YNiBC (double-layer borocarbide) | measured | superconducting temperature 0.7 K
KHg0.9Pb0.1C8 | measured | superconducting temperature 1.73 K
EuBa2Cu3O7 (approximate, before vacuum heat treatment) | measured | superconducting temperature 93 K
Nb2Pd0.81S5 (zero resistivity) | measured | superconducting temperature 6.5 K
YBa2Cu3O7 (film, 5.0 um PLD film, SrTiO3 buffer grown at 760 C) | measured | superconducting temperature 91 K
SN (chain polymer (SN)x) | measured | superconducting temperature 0.26 K
PbMo6S8 | measured | superconducting temperature 15.3 K
YBa2Cu3O6.99 (polycrystal, zero resistance; c-axis oriented grains, minor Y2BaCuO5; oxygen content estimated from thermopower) | measured | superconducting temperature 92.5 K
Pb (polycrystal, cubic) | measured | superconducting temperature 7.201 K
Nb2PdS5 (polycrystal) | measured | superconducting temperature 5.8 K
BaPt4Ge12 (filled skutterudite) | measured | superconducting temperature 5.35 K
Ba(Fe0.92Co0.08)2As2 (tetragonal, approximate value, Co content approximate) | measured | superconducting temperature 23 K
YBa2Cu3O6.88 (ceramic, orthorhombic, 10-90% transition width 2.4 K) | measured | superconducting temperature 92.1 K
CaRh1.2Sn4.5 (Pm-3n, cP40) | measured | superconducting temperature 8.7 K
Sr0.9Sm0.1CuO2 (P4/mmm, infinite layer, optimum doping) | measured | superconducting temperature 42 K
NbN | measured | superconducting temperature 15.25 K